## N2O5 (solid, 298 K)
Measured results
formation enthalpy: -42 kJ/mol

## NaI (298 K)
Measured results
formation enthalpy: -287.9 kJ/mol

## HgI (tetragonal, 298 K)
Measured results
formation enthalpy: -59.5 kJ/mol

## Ce3S4 (298 K)
Measured results
formation enthalpy: -1653.5 kJ/mol

## P (white, relative to red phosphorus, 298.15 K)
Measured results
formation enthalpy: 17.4 kJ/mol

## Cu0.6Tl4.4Te3 (298 K)
Measured results
formation enthalpy: -207.6 kJ/mol

## SiC (298 K)
Measured results
formation enthalpy: -67 kJ/mol

## CrN (298 K)
Measured results
formation enthalpy: -123.1 kJ/mol

## AlBr3 (298 K)
Measured results
formation enthalpy: -516 kJ/mol

## BaH2 (298 K)
Measured results
formation enthalpy: -177 kJ/mol

## CuS (298.15 K)
Measured results
formation enthalpy: -53.095 kJ/mol

## K2O (298 K)
Measured results
formation enthalpy: -361 kJ/mol

## ZrCl4 (298 K)
Measured results
formation enthalpy: -980.5 kJ/mol

## H2SiO3 (298 K)
Measured results
formation enthalpy: -1188.7 kJ/mol

## La2(WO4)3
Measured results
formation enthalpy: -4540 kJ/mol

## NH4I (298 K)
Measured results
formation enthalpy: -201.4 kJ/mol

## CdMg3 (298 K)
Measured results
formation enthalpy: -22.6 kJ/mol

## CrO3 (293 K)
Measured results
formation enthalpy: -629 kJ/mol

## Tm2O3 (298 K)
Measured results
formation enthalpy: -1889.9 kJ/mol

## Nb5Si3 (298 K)
Measured results
formation enthalpy: -485.3 kJ/mol

## EuO (cubic, 298 K)
Measured results
formation enthalpy: -592 kJ/mol

## NbN (ε, hexagonal)
Measured results
formation enthalpy: -236.6 kJ/mol

## Ca2Mg5Si8O22(OH)2 (tremolite, 298 K)
Measured results
formation enthalpy: -12359 kJ/mol

## Ba2SrUO6 (298.15 K)
Measured results
formation enthalpy: -3257.3 kJ/mol

## NH4NO3 (solid, 298 K)
Measured results
formation enthalpy: -365.6 kJ/mol

## Ce2O3 (298 K)
Measured results
formation enthalpy: -1796.2 kJ/mol

## P4O10 (hexagonal, 298 K)
Measured results
formation enthalpy: -2984 kJ/mol

## NaTaCl6 (298 K)
Measured results
formation enthalpy: -1288.6 kJ/mol

## CdO (298 K)
Measured results
formation enthalpy: -254.8 kJ/mol

## CuCl2 (298 K)
Measured results
formation enthalpy: -223.4 kJ/mol

## GaCl3
Measured results
formation enthalpy: -565 kJ/mol

## Gd2(SO4)3(H2O)8 (monoclinic, 298 K)
Measured results
formation enthalpy: -6355 kJ/mol